Experimental results

- HClO4(H2O) (solid): melting point (experimental) 50 °C
- Pb2(SO4)O (lanarkite): melting point (experimental) 977 °C
- Hf0.2Ta0.8C (solid solution at melting maximum, approximate): melting point (experimental) 3940 °C
- PbS (rock salt): melting point (experimental) 1114 °C
- RbOH(NaOH)2: melting point (experimental) 278 °C
- Li2CrO4: melting point (experimental) 517 °C
- Pt5Al21 (incongruent): melting point (experimental) 806 °C
- TiCl2Br2: melting point (experimental) -5.7 °C
- Na2S5: melting point (experimental) 255 °C
- AuCl3 (under 2026 hPa chlorine): melting point (experimental) 288 °C
- CNBr: melting point (experimental) 51.3 °C
- CaAl4O7 (incongruent): melting point (experimental) 1789 °C